- CrN (Fm-3m, powder, NaCl type, X-ray density): density (measured) 6.1 g/cm³
- W2C (hexagonal close-packed, given as specific gravity): density (measured) 17.2 g/cm³